Reported measurements

Measurements on K5Nd(SO4)4 (at 488 nm, least principal value) yield a refractive index of 1.556.
By experiment, one obtains for (NH4)2S2O8 (at 589 nm, greatest principal value) a refractive index of 1.587.
By experiment, one obtains for Ca6Al2(SO4)3(OH)12(H2O)24 (at 589 nm, ettringite, along c) a refractive index of 1.47.
Measurements on WO3 (at 589 nm, greatest principal value) yield a refractive index of 2.703.
By experiment, one obtains for Si (at 1150 nm) a refractive index of 3.5.
Measurements on InAs (at 4500 nm) yield a refractive index of 3.51.
By experiment, one obtains for K2CuCl4(H2O)2 (at 589 nm, mitscherlichite, in the basal plane) a refractive index of 1.6365.
Measurements on N2H4(HN3) (at 589 nm, solid, greatest principal value) yield a refractive index of 1.76.
Measurements on Al2O3 (ruby) yield a refractive index of 1.77.
By experiment, one obtains for Li2SiO3 (at 589 nm, orthorhombic, least principal value) a refractive index of 1.584.
By experiment, one obtains for BaMg(CO3)2 (R32, powder, at 589 nm, norsethite, second of two ordinary indices reported, in the basal plane) a refractive index of 1.687.
Measurements on CuAl6(PO4)4(OH)8(H2O)5 (at 589 nm, turquoise, middle principal value) yield a refractive index of 1.62.
Measurements on Ca3Fe4(AsO4)4(OH)6(H2O)3 (at 589 nm, mazapilite, natural mineral, in the basal plane) yield a refractive index of 1.898.
Measurements on SiO2 (at 589 nm, γ-tridymite, middle principal value) yield a refractive index of 1.479.
Measurements on CdO (lithium light) yield a refractive index of 2.49.
Measurements on FePO4(H2O)2 (at 589 nm, strengite, orthorhombic, middle principal value) yield a refractive index of 1.708.
By experiment, one obtains for FePO4(H2O)2 (at 589 nm, phosphosiderite, middle principal value) a refractive index of 1.7315.
Measurements on Te (at 10600 nm, along c, 293 K) yield a refractive index of 6.25.
Measurements on CaV2P2O10(H2O)5 (at 589 nm, sincosite, along c) yield a refractive index of 1.655.
Measurements on CaSiO3 (at 589 nm, wollastonite, anisotropic crystal) yield a refractive index of 1.61.
By experiment, one obtains for NaCl (at 10000 nm) a refractive index of 1.4948.
Measurements on Y2O3 (at 5000 nm) yield a refractive index of 1.87.
Measurements on Ba2NaNb5O15 (at 1064.2 nm, orthorhombic, middle principal value, 298 K) yield a refractive index of 2.2567.
By experiment, one obtains for HFeO2 (Pnma, at 589 nm, goethite, least principal value) a refractive index of 2.26.
By experiment, one obtains for Mn4Zn3(CO3)2(OH)10 (C2/c, at 589 nm, loseyite, greatest principal value) a refractive index of 1.676.
By experiment, one obtains for LiNdP4O12 (C2/c, monoclinic, greatest principal value) a refractive index of 1.6195.
By experiment, one obtains for BePbF4 (at 589 nm, least principal value) a refractive index of 1.612.
By experiment, one obtains for TiO2 (at 633 nm, along c) a refractive index of 2.87.
Measurements on NaNi4(CO3)3(OH)3(H2O)3 (P63, at 589 nm, kambaldaite, along c) yield a refractive index of 1.69.
Measurements on LiCaAlF6 (at 633 nm, along c) yield a refractive index of 1.386.
By experiment, one obtains for LiB3O5 (at 589 nm, least principal value) a refractive index of 1.5752.
Measurements on Mg0.95Fe0.05SiO3 (at 589 nm, orthopyroxene, least principal value) yield a refractive index of 1.661.